Values from experiment

Fe4GaSb12 (Im-3, filled skutterudite, metastable compound) by measurement -> unit cell a = 9.16 Å